Laboratory data

Researchers measured PrFe4Sb12 (filled skutterudite) and found that its magnetic order is ferromagnetic.
Researchers measured YVO3 (distorted perovskite, G-type V order, weak ferromagnetic component) and found that its magnetic order is antiferromagnetic.
When MnFeP0.5As0.4Si0.1 is measured, the magnetic order is ferromagnetic.
When NdFeMnO5 (Pbam, polycrystal, orthorhombic Pbam, below about 110 K, minor secondary phases present) is measured, the magnetic order is ferrimagnetic.
When MnTe2 (Pa-3, pyrite, fcc type 1) is measured, the magnetic order is antiferromagnetic.
Researchers measured Fe3Si4O10(OH)2 (minnesotaite, planar, ferromagnetic sheets coupled antiferromagnetically) and found that its magnetic order is antiferromagnetic.
Researchers measured MnNi0.85Fe0.15Ge (Pnma, polycrystal, TiNiSi type, annealed melt-spun ribbon, antiferromagnetic-like near 240 K, 50 K) and found that its magnetic order is ferromagnetic.
Researchers measured TmRh4B4 (complex structure) and found that its magnetic order is antiferromagnetic.